Measured properties

When MoC (hexagonal) is measured, the Vickers or Knoop hardness is 17.65 GPa.
Researchers measured NbC (Fm-3m, rock salt) and found that its Vickers or Knoop hardness is 24.22 GPa.
When Cr3Si (Pm-3n, A15) is measured, the Vickers or Knoop hardness is 9.86 GPa.